Reported measurements

In the laboratory, Pt(NH3)2(NO2)2 (isomer with NH3 trans to NO2, middle principal value) shows a refractive index of 1.7.
In the laboratory, PbCO3 (Pnma, at 589 nm, cerussite, least principal value, 298 K) shows a refractive index of 1.8.
In the laboratory, Fe(TaO3)2 (at 671 nm, tapiolite, along c) shows a refractive index of 2.4.
According to lab measurements, SrS2O6(H2O)4 (at 579 nm, rhombohedral, along c) has a refractive index of 1.5.
In the laboratory, InP (at 413.3 nm) shows a refractive index of 4.4.
In the laboratory, LiRbPt(CN)4(H2O)3 (at 589 nm, least principal value) shows a refractive index of 1.6.
According to lab measurements, Be2SiO4 (at 589 nm, middle principal value) has a refractive index of 1.7.
In the laboratory, KAlSi3O8 (at 589 nm, adularia, middle principal value) shows a refractive index of 1.5.
According to lab measurements, Ca5O4Cl2(H2O)14 (at 589 nm, greatest principal value) has a refractive index of 1.5.
In the laboratory, FeSO4(H2O)5 (at 589 nm, greatest principal value) shows a refractive index of 1.5.
According to lab measurements, Al2SiO5 (at 589 nm, andalusite, single value listed) has a refractive index of 1.6.
According to lab measurements, SrSO4 (at 589 nm, celestine, least principal value) has a refractive index of 1.6.
According to lab measurements, NaCa3(UO2)(CO3)3(SO4)F(H2O)10 (at 589 nm, schroeckingerite, in the basal plane) has a refractive index of 1.5.
In the laboratory, CdTe (at 6000 nm) shows a refractive index of 2.7.
According to lab measurements, FeOHSO4(H2O)7 (at 589 nm, least principal value) has a refractive index of 1.5.
According to lab measurements, LiNbO3 (at 500 nm, along c) has a refractive index of 2.2.